Measured properties

When Cu (fast mode, rho v^2 = C44, along [110]) is measured, the transverse speed of sound is 3 km/s. When LiF (polarised along [1-10], along [110], 293 K) is measured, the transverse speed of sound is 3.71 km/s.